## Cd3N2 (Ia-3, Tl2O3 type, for Cd-N)
Measured results
bond length: 2.3 Å

## Be4TeO7 (F-43m, powder, cubic, longer of two Be-O distances, for Be-O)
Measured results
bond length: 1.64 Å

## FeSb2S4 (berthierite, shortest bond at fivefold Sb(I) site, for Sb-S)
Measured results
bond length: 2.48 Å

## Mg (hcp, for Mg-Mg, 298 K)
Measured results
bond length: 3.2 Å

## Ba1.14Mo8O16 (Mo1-O1 capping, regular cluster, for Mo-O)
Measured results
bond length: 2.053 Å

## PbSO4 (Pnma, anglesite, mean of 4 distances, for S-O)
Measured results
bond length: 1.482 Å

## TeI4 (mean of terminal bonds, for Te-I)
Measured results
bond length: 2.768 Å

## Y3Al5O12 (Ia-3d, garnet, octahedral Al site, for Al-O)
Measured results
bond length: 1.938 Å